Researchers measured GdAs (Fm-3m, NaCl type) and found that its Néel temperature is 18.7 K.
When PbFe0.5Ta0.5O3 (approximate) is measured, the Néel temperature is 150 K.
When FeF3 (R-3c, VF3 type, canted antiferromagnet, onset of weak ferromagnetism) is measured, the Néel temperature is 362 K.
When ErNi2B2C (approximate) is measured, the Néel temperature is 6 K.
Researchers measured BiCrO3 (C2/c, monoclinic, with weak ferromagnetism) and found that its Néel temperature is 109 K.
Researchers measured GdCoO3 (Pnma, Gd sublattice) and found that its Néel temperature is 2.9 K.
Researchers measured UNiCuSi2 (I4/mmm, ThCr2Si2 type) and found that its Néel temperature is 162 K.
Researchers measured Ce4Pt12Sn25 and found that its Néel temperature is 0.19 K.
Researchers measured (NH3)K3C60 (powder, approximate value) and found that its Néel temperature is 40 K.
Researchers measured MnO (fcc) and found that its Néel temperature is 116 K.
When GdCu (approximate) is measured, the Néel temperature is 143.3 K.
Researchers measured SrFeO3 (helical antiferromagnet) and found that its Néel temperature is 134 K.
When CoO is measured, the Néel temperature is 292 K.
When Nd2CuO4 is measured, the Néel temperature is 270 K.
Researchers measured Tb (α) and found that its Néel temperature is 230 K.
Researchers measured SmFeO3 and found that its Néel temperature is 673 K.